Experimental results

compound	static permittivity (measured)
Sr0.4Ba0.6Nb2O6 (tungsten bronze, along c)	320
PbCa0.25Mn0.25Ta0.5O3 (ceramic, pyrochlore type, anion-deficient, at 200 kHz, weak field, 77 K)	24
CaGeO3 (perovskite, approximate, decompressed high-pressure phase)	25
SiO2 (amorphous, at 1 MHz, same from 100 Hz to 10 GHz; printed only as quartz, value is that of fused quartz, 298 K)	3.78
SiO2 (quartz, mechanically clamped (constant strain), along a)	4.46
Si (at 1 MHz)	11.8
As2S3 (amorphous, at 1 kHz to 1 MHz)	8.1
RbCl	5.1
CaCO3 (Pnma, aragonite, at 1 MHz)	8.67
BN (ceramic, hexagonal)	4.1
Ca0.5Li0.2Nd0.2333La0.0333TiO3 (ceramic, at microwave (GHz) frequency)	123
Mg5Nb4O15 (ceramic, at 7.3 GHz)	14